| compound | resistivity [μΩ cm], lab-measured |
|---|---|
| K (polycrystal, 100 K) | 1.79 |